{"formula": "H2O (ice, adiabatic, artificial ice, 257 K)", "source": "experimental", "elastic constant C33 [GPa]": 15}
{"formula": "LiTaO3 (constant field, 298 K)", "source": "experimental", "elastic constant C33 [GPa]": 275}
{"formula": "La2CuO4 (orthorhombic, along c, 44 K)", "source": "experimental", "elastic constant C33 [GPa]": 200}
{"formula": "Mg (P63/mmc, hcp, 298 K)", "source": "experimental", "elastic constant C33 [GPa]": 62}
{"formula": "V2O3 (298 K)", "source": "experimental", "elastic constant C33 [GPa]": 316}
{"formula": "Co (P63/mmc, hcp)", "source": "experimental", "elastic constant C33 [GPa]": 358}
{"formula": "Si (literature standard; sample axes, axes 1 and 2 not cube axes)", "source": "experimental", "elastic constant C33 [GPa]": 166}
{"formula": "Mg0.8Fe0.2SiO3 (orthorhombic (bronzite))", "source": "experimental", "elastic constant C33 [GPa]": 210}
{"formula": "FeCl3C13.6 (stage 2 graphite intercalation compound, from HOPG)", "source": "experimental", "elastic constant C33 [GPa]": 31}
{"formula": "Al4SiO8 (mullite, 298 K)", "source": "experimental", "elastic constant C33 [GPa]": 361}
{"formula": "CdS (hexagonal, 293 K)", "source": "experimental", "elastic constant C33 [GPa]": 88}
{"formula": "Cd", "source": "experimental", "elastic constant C33 [GPa]": 51}